Experimental results

When Cl2O7 (solid) is measured, the melting point is 182.15 K.